Experimental results

| composition | linear thermal expansion coefficient [10⁻⁶/K], experimental |
|---|---|
| MoSi2 (293 to 1343 K) | 8.25 |
| TiO2 | 9 |
| BN (ceramic, hexagonal, hot-pressed, 97% BN, parallel to molding pressure, 297 to 1253 K) | 7.5 |
| ZnF2 (P42/mnm, rutile, along a, 298 K) | 8.7 |
| ZnS (in the basal plane, 60 to 243 K) | 4.25 |
| Se (amorphous, glass, below glass transition (303 K)) | 40 |
| Pb (fcc, 293 to 373 K) | 29.1 |
| Cu (600 K) | 18.93 |